Laboratory data

In the laboratory, As2O3 (amorphous, vitreous) shows a density of 3.7 g/cm³.
According to lab measurements, Cu (polycrystal) has a density of 8.86 g/cm³.
In the laboratory, MgCO3 (magnesite, natural, 298 K) shows a density of 2.993 g/cm³.
In the laboratory, K2Ca(CO3)2 (P63/mmc, fairchildite, X-ray density) shows a density of 2.441 g/cm³.